compound & method & unit cell \\
\hline
Mg2La8Si6O26 (apatite) & experiment & a = 9.59 Å, c = 7.05 Å \\
H2O (P63/mmc, ice Ih, 243 K) & experiment & a = 4.511 Å, c = 7.346 Å \\
CaCO3 (R-3c, calcite) & experiment & a = 4.99 Å, c = 17.04 Å \\
SiO2 (P63/mmc, high tridymite, high-temperature form) & experiment & a = 5.06 Å, c = 8.25 Å \\
Al2PO4(OH)3 (augelite) & experiment & b = 7.988 Å \\
SrFe12O19 (P63/mmc, magnetoplumbite (M-type), 298 K) & experiment & a = 5.89 Å, c = 23.04 Å \\
K3Li2Nb5O15 (K2O:Li2O:Nb2O5 = 33.4:17.8:48.8 mol%) & experiment & a = 12.58 Å, c = 4.01 Å \\
YbDy2S4 (I-43d, Th3P4 type) & experiment & a = 8.349 Å \\
KLa(MoO4)2 (I41/a, scheelite) & experiment & a = 5.443 Å, c = 12.16 Å \\
Ca14Mn3Be7Zn3Si14O52(OH)6 (samfowlerite) & experiment & a = 9.068 Å, b = 17.992 Å, c = 14.586 Å \\
Ca2Fe2O5 & experiment & a = 5.425 Å, b = 14.769 Å, c = 5.598 Å \\
LiCaAlF6 (P-31c, lightly Cr-doped) & experiment & a = 5.007 Å, c = 9.641 Å \\
LaOBr (P4/nmm, PbFCl type) & experiment & a = 4.145 Å, c = 7.359 Å \\
MoNi3 (oP8) & experiment & a = 5.06 Å \\
S (orthorhombic) & experiment & a = 10.47 Å, b = 24.49 Å \\
NbC0.87 (film) & experiment & a = 4.463 Å \\
Nb3Ge (Pm-3n, A15, neutron irradiated to 0.75e19 n/cm2, disordered) & experiment & a = 5.152 Å \\
S5N5AuCl4 & experiment & a = 5.34 Å, b = 11.997 Å, c = 10.16 Å \\
MnZn3 (Pm-3m, L1_2, alpha, stable below 320 C) & experiment & a = 3.85 Å \\
Na6Mg2(CO3)4(SO4) (Fd-3, tychite) & experiment & a = 13.93 Å \\
Ag2In2GeS6 (monoclinic) & experiment & a = 12.209 Å \\
Cd4GeSe6 (monoclinic) & experiment & b = 7.38 Å \\
YbCd2 (P63/mmc, MgZn2 type (C14)) & experiment & a = 5.991 Å, c = 9.596 Å \\
TiCo2 (P63/mmc, C36, Co-rich) & experiment & a = 4.73 Å, c = 15.41 Å \\